Values from experiment

K3C60 (Fm-3m, powder, fcc, closest carbon-metal distance, for K-C, 300 K) | experimental | bond length 3.27 Å
CoAs2 (P21/c, arsenopyrite type, for As-As, 298 K) | experimental | bond length 2.462 Å
TiH2 (Fm-3m, fluorite, for Ti-H) | experimental | bond length 1.927 Å
Ti2AlN (211 MAX phase, for Ti-N) | experimental | bond length 2.087 Å
(N4O6)(Fe(NO3)4)2 (P21/c, for Fe-O) | experimental | bond length 2.13 Å
(NH4)4UF8 (C2/c, one of four inequivalent U-F distances, for U-F) | experimental | bond length 2.25 Å
Sr3AlO4F (I4/mcm, shortest Sr(2)-O, for Sr-O) | experimental | bond length 2.46 Å
GdCl3(H2O)6 (for Gd-Cl) | experimental | bond length 2.76 Å
Rb3CO3F (R-3c, for C-O) | experimental | bond length 1.291 Å
DyMn2Si2 (I4/mmm, ThCr2Si2 type, for Mn-Si) | experimental | bond length 2.315 Å
BaMnF5(H2O) (bridging F, long bond, for Mn-F) | experimental | bond length 2.127 Å
Ru (to 6 neighbours in adjacent layers, for Ru-Ru, 298 K) | experimental | bond length 2.65 Å
OsSi2 (Cmce, OsSi2 type, shortest of several Si-Si distances, for Si-Si, 298 K) | experimental | bond length 2.509 Å
(NH4)2Cd2(SO4)3 (shortest of four S-O bonds, S-O(4), for S-O, 298 K) | experimental | bond length 1.452 Å
YAlGe (Cmcm, for Al-Ge) | experimental | bond length 2.72 Å
PuH2 (Fm-3m, CaF2 type, for Pu-H) | experimental | bond length 2.32 Å
Ca3Cr2Si3O12 (Ia-3d, garnet, octahedral Y site, for Cr-O) | experimental | bond length 1.985 Å
CoAs3 (Im-3, skutterudite, shorter side of pnicogen rectangle, for As-As) | experimental | bond length 2.478 Å
CsAl(SO4)2(H2O)12 (water-sulfate bond with O...O 2.77 A, for O-H) | experimental | bond length 0.96 Å
GaP (F-43m, zincblende, for Ga-P) | experimental | bond length 2.36 Å
CeFeSi (P4/nmm, PbFCl type, for Fe-Si) | experimental | bond length 2.349 Å
CsH2PO4 (P21/m, III (paraelectric, monoclinic), O3-H2, disordered hydrogen bond, for O-H, 298 K) | experimental | bond length 1 Å
AlLi3N2 (distorted antifluorite superstructure (cI96), N(1) site, for Li-N) | experimental | bond length 2.15 Å
Re (hcp, for Re-Re) | experimental | bond length 2.74 Å
CeSF (P4/nmm, powder, E01 type, tetragonal, for Ce-F) | experimental | bond length 2.36 Å
H2O (P63/mmc, ice Ih, for O-O, 110 K) | experimental | bond length 2.75 Å
ICl3 (bridging bond in planar I2Cl6 dimer, for I-Cl) | experimental | bond length 2.72 Å
MgO (for Mg-O) | experimental | bond length 2.09 Å
S4N4HSnCl5(H2O) (P21/c, for Sn-O) | experimental | bond length 2.19 Å
SiO2 (C2/c, coesite, average Si-O distance, for Si-O) | experimental | bond length 1.61 Å
LaCo2Si2 (I4/mmm, ThCr2Si2 type, for Si-Si) | experimental | bond length 2.575 Å
XeF4 (P21/c, monoclinic, not corrected for thermal motion, for Xe-F) | experimental | bond length 1.94 Å